Al2SiO4F2 (Pnma, at 589 nm, topaz, middle principal value) | lab-measured | refractive index 1.62
NbSi2 (P6222, at 619.9 nm, C40, in the basal plane) | lab-measured | refractive index 4.366
KB5O8(H2O)4 (at 600 nm, middle principal value) | lab-measured | refractive index 1.4334
KCr(SO4)2(H2O)12 (at 718 nm, alum, relative to air, 279 to 290 K) | lab-measured | refractive index 1.4764
Si (at 5000 nm) | lab-measured | refractive index 3.42
La0.18Y1.82O3 (polycrystal, at 500 nm, 298 K) | lab-measured | refractive index 1.937
Na2SiO3(H2O)5 (single listed value) | lab-measured | refractive index 1.456
Ca1.96Al1.82Mn1.23Si2.99O12(OH) (at 589 nm, epidote, synthetic, middle principal value) | lab-measured | refractive index 1.783
Pt (at 633 nm) | lab-measured | refractive index 2.3322
TiOSO4(H2O)2 (at 589 nm, greatest principal value) | lab-measured | refractive index 1.688
(NPCl2)4 (at 589 nm, in the basal plane, 298 K) | lab-measured | refractive index 1.678
TiO2 (at 633 nm, in the basal plane) | lab-measured | refractive index 2.55
SnO2 (P42/mnm, at 800 nm, rutile, approximate value, along c) | lab-measured | refractive index 2.08
KF (at 300 nm, cubic, 298 K) | lab-measured | refractive index 1.38
LiNbO3 (at 4000 nm, along c, 298 K) | lab-measured | refractive index 2.05
FePO4(H2O)2 (at 589 nm, phosphosiderite, single listed value) | lab-measured | refractive index 1.725
Al5(SO4)(PO4)(OH)10(H2O)8 (at 589 nm, hotsonite, least principal value) | lab-measured | refractive index 1.519
CaSO4 (Cmcm, at 687 nm, anhydrite, Fraunhofer B line, greatest principal value, 291 K) | lab-measured | refractive index 1.6103
ZnSe (at 8000 nm, Kodak Irtran 4) | lab-measured | refractive index 2.418
SiO (film, within transparency range) | lab-measured | refractive index 1.9
Rb2Ni(SO4)2(H2O)6 (at 718 nm, least principal value) | lab-measured | refractive index 1.4861
Zn2SiO4 (R-3, at 589 nm, willemite, in the basal plane) | lab-measured | refractive index 1.695
K2Fe(SO4)2(H2O)4 (C2/m, at 589 nm, mereiterite, greatest principal value) | lab-measured | refractive index 1.509
Al2Si2O5(OH)4 (at 589 nm, kaolinite, least principal value) | lab-measured | refractive index 1.561